Cd (film, heavily disordered, vapor quenched onto substrate below 6 K) was studied experimentally, and its superconducting temperature equals 0.91 K.
As measured, Bi2Sr2CaCu2O8 (polycrystal, Bi-2212, zero resistance) is found to have a superconducting temperature of 88.1 K.
Pb (approximate value) was studied experimentally, and its superconducting temperature equals 7 K.
Bi2Sr2CaCu2O8 (film, 2212, zero resistance, as-grown film cooled in 1 atm oxygen) was studied experimentally, and its superconducting temperature equals 70 K.